| compound | Knoop hardness [kgf/mm²], experimental |
|---|---|
| B4C (rhombohedral, 1000 g load, 298 K) | 2230 |
| B4C (500 g load) | 2250 |
| Ta2N | 1200 |
| ZnGeP2 | 980 |
| Ge (cubic, 298 K) | 692 |
| GaP (F-43m, zincblende) | 945 |
| BaF2 | 78 |
| TiC (HK 50) | 2800 |
| MgAl2O4 (spinel, 100 g load) | 1140 |
| CaCO3 (calcite) | 130 |
| B4C | 2750 |
| Al2O3 (ceramic, approximate value) | 1500 |
| MgO (perpendicular to cleavage face, 600 g load) | 692 |
| SiO2 (amorphous, silica glass) | 600 |
| As38Se62 (amorphous) | 114 |
| ZrC (cubic) | 3000 |